According to lab measurements, SiO2 (coesite, 298 K) has an elastic constant C15 of -36 GPa.